Values from experiment

| formula | unit cell, experimental |
|---|---|
| RhAs3 (Im-3, skutterudite, 298 K) | a = 8.45 Å |
| Ta (bcc) | a = 3.31 Å |
| Li3V2(PO4)3 (monoclinic) | a = 8.66 Å, c = 12.1 Å |
| MgSO4(H2O)6 (hexahydrite) | a = 10.11 Å, b = 7.21 Å, c = 24.41 Å |
| Fe9O3(Si6O17)(OH)5 (deerite) | a = 10.79 Å, b = 18.88 Å, c = 9.56 Å |
| NbN (ε, hexagonal) | c = 11.25 Å |
| CeSi2 (I41/amd, ThSi2 type) | a = 4.16 Å |
| Eu2Ca6Na2(PO4)6F2 (P63/m, apatite) | a = 9.37 Å, c = 6.88 Å |
| Sr3Tb(PO4)3 (I-43d, powder, eulytite) | a = 10.11 Å |
| ZnS (hexagonal) | a = 3.81 Å, c = 6.26 Å |
| EuMgF4 (powder) | a = 3.94 Å, b = 14.43 Å, c = 5.66 Å |
| La1.9Bi0.1CoMnO6 (powder, orthorhombic perovskite, 298 K) | a = 5.49 Å, b = 7.77 Å, c = 5.52 Å |
| La0.75Sr0.25Co0.95Mn0.05O3 (R-3c, ceramic, rhombohedral perovskite, nominal composition, oxygen content 3-delta not determined) | a = 5.4 Å, c = 13.29 Å |
| CsGa(H1.5AsO4)2(H2AsO4) (monoclinic) | a = 4.71 Å, b = 14.67 Å, c = 15.16 Å |
| Ba3GeS5 (orthorhombic) | a = 12.05 Å, b = 9.55 Å, c = 8.6 Å |
| K2ZrSi2O7 (khibinskite, synthetic) | a = 19.19 Å, b = 14.07 Å, c = 11.07 Å |
| Er (P63/mmc, hcp, along c) | c = 5.58 Å |
| SbBr3 | a = 10.16 Å, b = 12.39 Å, c = 4.46 Å |
| ZnS | a = 5.41 Å |
| Co2B (I4/mcm, CuAl2 type (C16)) | a = 5.01 Å, c = 4.21 Å |
| EuBa2Cu3O6.59 (tetragonal, annealed under vacuum at 450 C) | a = 3.88 Å, c = 11.81 Å |
| CsCoPdF5 (orthorhombic) | a = 6.53 Å, b = 7.55 Å, c = 10.66 Å |
| SbTaO4 | a = 4.93 Å, b = 5.55 Å, c = 11.8 Å |
| NaAlP2O7 (monoclinic) | a = 7.2 Å, b = 7.7 Å, c = 9.31 Å |